Researchers measured Fe (Im-3m, α, for B) and found that its diffusion prefactor D0 is 1e-05 cm²/s. Researchers measured W (for O) and found that its diffusion prefactor D0 is 0.01 cm²/s. Researchers measured Ag (for Sn) and found that its diffusion prefactor D0 is 0.25 cm²/s. Researchers measured NaCl (vacancy-pair contribution only, for Na) and found that its diffusion prefactor D0 is 1130 cm²/s. When GaSb (for Cd, 770 to 900 K) is measured, the diffusion prefactor D0 is 1.5e-06 cm²/s. Researchers measured Mg (polycrystal, for C, 773 to 873 K) and found that its diffusion prefactor D0 is 2.1e-07 cm²/s. Researchers measured Sn (for Ag, along [001], 400 to 510 K) and found that its diffusion prefactor D0 is 0.0071 cm²/s. When U (polycrystal, gamma, for Fe, 1060 to 1263 K) is measured, the diffusion prefactor D0 is 0.00027 cm²/s. When Si (for Sb) is measured, the diffusion prefactor D0 is 0.21 cm²/s. When Fe (γ, dilute solution, for P, 1553 to 1623 K) is measured, the diffusion prefactor D0 is 28 cm²/s. When Cu (for Si) is measured, the diffusion prefactor D0 is 0.037 cm²/s. Researchers measured Si (dilute, for Fe) and found that its diffusion prefactor D0 is 0.00063 cm²/s. When Fe (α, for Nb, 1053 to 1163 K) is measured, the diffusion prefactor D0 is 91 cm²/s. When Fe0.922Si0.078 (for Fe, 1013 to 1373 K) is measured, the diffusion prefactor D0 is 8.6 cm²/s. Researchers measured Sn (tetragonal, for Sn, in the basal plane, 433 to 499 K) and found that its diffusion prefactor D0 is 11 cm²/s. Researchers measured Al (Fm-3m, fcc, for Al) and found that its diffusion prefactor D0 is 2.3 cm²/s. When Mg2SiO4 (for O, 1548 to 1898 K) is measured, the diffusion prefactor D0 is 0.0035 cm²/s. When ZrC0.85 (for C, 2473 to 3073 K) is measured, the diffusion prefactor D0 is 56 cm²/s. Researchers measured Fe (Im-3m, α (bcc), dilute, alpha and delta ranges, 750-890 and 1400-1451 C, for S, 1023 to 1724 K) and found that its diffusion prefactor D0 is 1.5 cm²/s. Researchers measured Th (β, 50-400 ppm N, for N, 1723 to 1988 K) and found that its diffusion prefactor D0 is 0.0032 cm²/s. Researchers measured Cr2Nb (interdiffusion, 34 at% Nb, for Cr-Nb, 1524 to 1897 K) and found that its diffusion prefactor D0 is 26 cm²/s. Researchers measured Fe (austenite (γ, fcc), for Nb) and found that its diffusion prefactor D0 is 0.75 cm²/s. When Fe (γ (fcc), for C) is measured, the diffusion prefactor D0 is 0.21 cm²/s. Researchers measured Ce (for Ce, 1018 to 1064 K) and found that its diffusion prefactor D0 is 0.007 cm²/s.